Laboratory data

formula	density (experimental) [g/cm³]
NaAlSi2O6 (C2/c, jadeite, specific gravity)	3.24
NiTe2 (P-3m1, CdI2 type)	7.73
GaSbO4 (P42/mnm, rutile)	6.54
PtSb2 (Pa-3, geversite, from X-ray cell)	10.91
Al2Si2O5(OH)4 (kaolin, filler-grade kaolin)	2.58
P2O4	2.53
Fe3O4 (magnetite, cubic, specific gravity)	5.175
SiO2 (high-temperature quartz)	2.53
BaSO4 (barite, 298 K)	4.473
BeI2 (orthorhombic, 298 K)	4.325
Th (298 K)	11.78
ZnS (F-43m, sphalerite)	4.083
Sn (at STP)	7.31
Y6Si2.5S14 (hexagonal)	3.73
KNaCO3(H2O)6 (monoclinic)	1.6344
CoSbS (Pmn21, costibite, calculated from cell)	6.89
Fe4Ti3SbO13(OH) (P21/m, derbylite, calculated from X-ray cell)	4.76
BaCa(CO3)2 (alstonite, measured specific gravity, natural mineral)	3.7
SnTe (cubic)	6.45
Rb2Cr2O7 (P21/c, monoclinic)	3.2
Ta2B (I4/mcm, C16, tetragonal, calculated from the unit cell)	15.18
BeSO4 (X-ray density, ambient temperature, 298 K)	2.54
Nb0.6Rh0.4 (P42/mnm, σ)	9.9
Ar (solid, solid at low temperature)	1.65
Si3N4 (ceramic, >99% pure)	3.18
LaCl3 (P63/m, Ce-doped, 10 mol%)	3.86
Ag2ZnSiS4 (monoclinic, calculated from X-ray cell)	4.366
Lu2S3 (rhombohedral, 298 K)	6.26
CsBr (cubic)	4.44
Pb2(CrO4)O (C2/m, phoenicochroite, from unit cell)	7.073
W (bulk form)	19.3
C60 (Immm, polycrystal, 3D-polymerized body-centred orthorhombic, phase A, quenched from 13 GPa, 820 K)	2.5